Laboratory data

composition & method & optical gap [eV] \\
\hline
Cr2O3 (film, direct, sputtered at 40 C, annealed at 500 C, UV-vis Tauc plot) & experiment & 2.99 \\
Ga2O3 (β, near-edge absorption, E parallel to [010], along [010]) & experiment & 4.85 \\
PbSe(CdSe)0.04 (n-type, Sb-doped, nominal PbSe-4%CdSe, FTIR absorption, 298 K) & experiment & 0.34 \\
CdSe & experiment & 1.84 \\
C (amorphous, film, diamond-like carbon, Nd:YAG laser-sputtered from graphite, 25% sp2) & experiment & 1.0 \\
SnSe0.8Te0.2 (Te content approximately 20%, near solubility limit, 298 K) & experiment & 0.6 \\
ZnO (mostly optical values, may exceed electronic gap) & experiment & 3.2 \\
SnO2 (film, 3.6e+19 carriers per cm³, oxygen-deficient SnOx, undoped, spray-deposited) & experiment & 4.0 \\